According to lab measurements, Ba2CdFeAl2F14 (BaMnGaF7 type) has a monoclinic angle β of 91.73 °.